Laboratory data

## CaF2 (cubic, maximum over indenter orientations and crystal faces)
Measured results
Knoop hardness: 1.78 GPa